CoFeGaO4 (spinel, quenched) by measurement -> saturation moment per atom 0.439 μB
Fe0.96Ir0.04 (extrapolated to 0 K) by measurement -> saturation moment per atom 2.25 μB
Fe0.67Co0.33 (ordered alloy) by measurement -> saturation moment per atom 2.52 μB
Sr2FeMoO6 (film, double perovskite, film on SrTiO3) by measurement -> saturation moment per atom 0.328 μB
GdNi4B by measurement -> saturation moment per atom 1.23 μB
Nd2Fe12Si2B (at 1 T, 5 K) by measurement -> saturation moment per atom 1.58 μB
Co2FeAl (low temperature compared to Tc) by measurement -> saturation moment per atom 1.32 μB
PrFe10SiC0.5 (spontaneous magnetization at 300 K, 300 K) by measurement -> saturation moment per atom 0.736 μB
Co2TiAl (at 4.2 or 5 K) by measurement -> saturation moment per atom 0.177 μB
Co (P63/mmc, hcp) by measurement -> saturation moment per atom 1.71 μB
Ni (at absolute zero) by measurement -> saturation moment per atom 0.606 μB
Fe3O4 (inverse spinel) by measurement -> saturation moment per atom 0.6 μB